Reported measurements

[experimental] Cu2O (cuprite, 293 K): elastic constant C11 = 126.1 GPa
[experimental] Ne (solid, 4.7 K): elastic constant C11 = 1.69 GPa